Reported measurements

compound & method & thermal conductivity [W/(cm K)] \\
\hline
Ti (100 K) & experiment & 0.312 \\
Ag (99.999+% pure, 600 K) & experiment & 4.05 \\
Pb (high-purity, 500 K) & experiment & 0.328 \\
B4C (ceramic, hot-pressed, density 2.5 g/cm3, 2580.4 K) & experiment & 0.165 \\
AlN (P63mc, wurtzite, purest crystals, 298 K) & experiment & 3.2 \\
Y3Al5O12 (Nd-doped, 4.2e19 cm-3, 187 K) & experiment & 0.181 \\
Ta (2000 K) & experiment & 0.631 \\
BeO (ceramic, semi-sintered, 3-7% porosity, 2073 K) & experiment & 0.15 \\